Values from experiment

| compound | cohesive energy [kJ/mol], lab-measured |
|---|---|
| Cr (Im-3m, bcc, enthalpy of formation of monatomic gas) | 397 |
| EuSe (atomisation enthalpy at 298.15 K, weighted average of three measurements, 298.15 K) | 861.8 |
| Tb (standard enthalpy of atomisation) | 388.7 |
| Rb (sublimation energy) | 82 |
| CdO | 618 |
| Pt (enthalpy of atomization at 25 C, 298 K) | 565 |
| La (atomization enthalpy at 298 K, not 0 K, 298 K) | 431 |
| Tb (standard enthalpy of atomisation from the element's standard state, not 0 K energy) | 389 |
| Re (atomisation enthalpy at 298.15 K, 298.15 K) | 770 |
| Ta (enthalpy of atomisation at 298 K, from standard state, 298 K) | 782 |
| Ge (atomisation enthalpy at 298 K from standard-state element, 298 K) | 372 |
| Al (enthalpy of atomization at 298.15 K, 298.15 K) | 326.4 |
| Na (standard enthalpy of sublimation to atoms) | 107 |
| Mo (atomisation enthalpy at 298 K, 298 K) | 658 |
| Ca (standard enthalpy of atomisation at 298.15 K, 298 K) | 178.2 |
| Fe (enthalpy of atomisation at 298 K, 298 K) | 415.5 |